Laboratory data

ZnWO4 (P2/c, ceramic, wolframite, at microwave frequency) | measured | static permittivity 18